Experimental results

composition & method & transition pressure [GPa] \\
\hline
Pr (hR24, to oI16) & experiment & 13.7 \\
LiInCr4O8 (powder, HP-2, to unidentified HP-3 phase, onset, incomplete, on compression, non-hydrostatic) & experiment & 35 \\
Mg2SiO4 (wadsleyite, to spinel, 1873 K) & experiment & 20.5 \\
TiO2 (P42/mnm, rutile, to high-pressure phase, under shock loading, single shot, along [110]) & experiment & 15.2 \\